{"formula": "MnSe ((001) face, along [110])", "source": "measured", "Knoop hardness [kgf/mm²]": 43}
{"formula": "Al2O3 (corundum)", "source": "measured", "Knoop hardness [kgf/mm²]": 2100}
{"formula": "B4C (ceramic, 1000 g load)", "source": "measured", "Knoop hardness [kgf/mm²]": 3000}
{"formula": "Al2O3 (100 g load, approximate)", "source": "measured", "Knoop hardness [kgf/mm²]": 2100}
{"formula": "TiN (Fm-3m, rock-salt (B1), K100 microhardness)", "source": "measured", "Knoop hardness [kgf/mm²]": 1770}
{"formula": "NaCl", "source": "measured", "Knoop hardness [kgf/mm²]": 18}
{"formula": "SiC (F-43m, (100) face, cubic (β), 100 g load, indenter parallel to edge, polished face)", "source": "measured", "Knoop hardness [kgf/mm²]": 2733}
{"formula": "B (100 g load, 99.9% pure crystalline)", "source": "measured", "Knoop hardness [kgf/mm²]": 3300}